According to lab measurements, Na2ZrSi2O7 (parakeldyshite) has a unit cell of a = 6.629 Å, b = 8.814 Å, c = 5.434 Å. In the laboratory, NdCo3Ga9 shows a unit cell of a = 4.119 Å, b = 12.086 Å, c = 17.146 Å. In the laboratory, CsMnBr3 (P63/mmc, CsNiCl3 type) shows a unit cell of c = 6.519 Å. According to lab measurements, PbSO4 (anglesite (barite type), 298 K) has a unit cell of a = 8.48 Å, b = 5.398 Å, c = 6.958 Å. According to lab measurements, Li4Ti5O12 (Fd-3m, film, spinel, PLD film annealed at 800 C) has a unit cell of a = 8.375 Å. According to lab measurements, NpS (Fm-3m, NaCl type) has a unit cell of a = 5.532 Å. According to lab measurements, La0.5Ca0.5Mn0.9Cu0.1O3 (powder, orthorhombic perovskite, nominal composition, 298 K) has a unit cell of a = 5.423 Å, b = 7.646 Å, c = 5.439 Å. In the laboratory, Nd (Im-3m, β, bcc, high-temperature phase, above 855 C) shows a unit cell of a = 4.13 Å.